Table 6. Forbidden gap of some solids
Material	Eg (eV)
Ag₂CrO₄	1.8
CrO₃	2.0
SrCrO₄	2.44
Cr₂GeC	0